Experimental results

- Pd2As (α): density (lab-measured) 10.54 g/cm³
- KNO3 (Pnma, niter, aragonite type, 299 K): density (lab-measured) 2.105 g/cm³
- Fe2(SO4)3(H2O)7 (kornelite): density (lab-measured) 2.31 g/cm³
- Mg(OH)2 (P-3m1, brucite, CdI2 type, 299 K): density (lab-measured) 2.368 g/cm³
- Cr2B: density (lab-measured) 6.5 g/cm³
- TaSi2 (ceramic, 298 K): density (lab-measured) 9.1 g/cm³
- Pb21Sb23S55Cl (dadsonite, calculated from X-ray cell): density (lab-measured) 5.51 g/cm³
- BaGa2SnSe6 (trigonal, calculated from X-ray cell, 153 K): density (lab-measured) 5.253 g/cm³
- PuI3: density (lab-measured) 6.92 g/cm³
- Sr (near STP): density (lab-measured) 2.63 g/cm³
- NbBr5: density (lab-measured) 4.36 g/cm³
- PbBAsO5: density (lab-measured) 6.098 g/cm³